According to lab measurements, LiNbO3 (at 532 nm, trigonal, in the basal plane) has a refractive index of 2.3149. According to lab measurements, (ZrO2)0.9(Y2O3)0.1 (at 589 nm, cubic) has a refractive index of 2.173. According to lab measurements, CsBr (at 589 nm, 8-coordinated Cs) has a refractive index of 1.698. In the laboratory, Na2MgSiO4 (at 589 nm) shows a refractive index of 1.523. In the laboratory, Na2Ca2Al6Si9O30(H2O)8 (at 589 nm, mesolite, middle principal value) shows a refractive index of 1.506. In the laboratory, Fe2(SO4)2(OH)2(H2O)7 (at 589 nm, hohmannite, Knoxville sample, middle principal value) shows a refractive index of 1.643. In the laboratory, ZrSiO4 (I41/amd, at 589 nm, zircon, greatest principal value) shows a refractive index of 1.98. According to lab measurements, CaBe2(PO4)2 (Pmmm, at 589 nm, hurlbutite, least principal value) has a refractive index of 1.595. In the laboratory, (PbMg0.3333Nb0.6667O3)0.65(PbTiO3)0.35 (at 633 nm, along c, 353 K) shows a refractive index of 2.602. In the laboratory, BaV2O2(PO4)2(H2O)4 (at 589 nm, middle principal value) shows a refractive index of 1.721. In the laboratory, Al2O3 (R-3c, at 132275 nm, sapphire, along c) shows a refractive index of 3.451. In the laboratory, H3PO4 (at 589 nm, greatest principal value) shows a refractive index of 1.505. According to lab measurements, Sr0.58Ba0.42Nb1.94O6 (film, tetragonal tungsten bronze, along c) has a refractive index of 2.13. According to lab measurements, Ca2SiO4 (Pnnm, at 589 nm, β, least principal value) has a refractive index of 1.718. According to lab measurements, LaF3 (film, at 9000 nm, e-beam evaporated) has a refractive index of 1.52. In the laboratory, CsI (at 300 nm, cubic, 298 K) shows a refractive index of 1.979. In the laboratory, Fe2SiO4 (at 589 nm, fayalite, least principal value) shows a refractive index of 1.83. According to lab measurements, PbS (at 2000 nm) has a refractive index of 4.05. According to lab measurements, MnSO4(H2O) (at 589 nm, szmikite, middle principal value) has a refractive index of 1.62. In the laboratory, Ta2O5 (film, visible) shows a refractive index of 2.15. In the laboratory, Na2Ca8Al6O18 (at 589 nm, orthorhombic, greatest principal value) shows a refractive index of 1.71. In the laboratory, Rb4Ce(SO4)4(H2O)2 (at 589 nm, greatest principal value) shows a refractive index of 1.591. In the laboratory, K2SO4 (Pnma, at 589 nm, arcanite, orthorhombic, greatest principal value, 293 K) shows a refractive index of 1.4973. According to lab measurements, H2(UO2)2(AsO4)2(H2O)8 (P4/nmm, at 589 nm, troegerite, synthetic, along c) has a refractive index of 1.584. In the laboratory, Be3Al2Si6O18 (P6/mcc, at 589 nm, beryl (emerald), synthetic emerald, Linde, along c) shows a refractive index of 1.569. According to lab measurements, Cr (at 476.8 nm) has a refractive index of 2.22. According to lab measurements, YPO4 (at 589 nm, xenotime, natural mineral, in the basal plane) has a refractive index of 1.721. According to lab measurements, Fe3(AsO4)2(H2O)8 (P-1, at 589 nm, symplesite, greatest principal value) has a refractive index of 1.702. In the laboratory, ZnSO4(H2O)7 (at 656 nm, least principal value) shows a refractive index of 1.4544. In the laboratory, KHCO3 (P21/c, at 656.3 nm, kalicinite, middle principal value) shows a refractive index of 1.4794. In the laboratory, K2UO2(SO4)2(H2O)2 (at 580 nm, middle principal value, 298 K) shows a refractive index of 1.5266. According to lab measurements, Ca3(CO3)2Cl2(H2O)6 (at 589 nm, greatest principal value) has a refractive index of 1.548.